[experimental] BaHBr (P4/nmm, PbFCl type): unit cell = a = 4.555 Å, c = 7.403 Å